Measured properties

Experiment gives SiC (at 500 nm, 298 K) a refractive index of 2.68.

Experiment gives KAlSi3O8 (at 589 nm, orthoclase, least principal value) a refractive index of 1.522.